Measured properties

La0.9Ca0.1MnO3 | experimental | linear thermal expansion coefficient 10.1 10⁻⁶/K
Cr (273 to 373 K) | experimental | linear thermal expansion coefficient 6.7 10⁻⁶/K
TiC (film, CVD coating on cemented carbide) | experimental | linear thermal expansion coefficient 7.6 10⁻⁶/K
SiO2 (amorphous, silica glass fibre, 99.99% pure) | experimental | linear thermal expansion coefficient 0.54 10⁻⁶/K